Values from experiment

formula	diffusion prefactor D0 (measured) [cm²/s]
Nb0.66Ti0.34 (polycrystal, for Nb, 1773 to 2273 K)	0.1
Fe0.85V0.15 (α, chemical diffusion, for V, 1223 to 1523 K)	0.7
Zr (β, for H, 1033 to 1283 K)	0.00532
Ni (for H, 358 to 438 K)	0.00204
Ag0.974Tl0.026 (polycrystal, for Tl, 913 to 1073 K)	0.57
Si (for Sb)	4
Al2O3 (lattice diffusion, for O)	2000
KCl (for Tl, 730 to 1000 K)	0.00134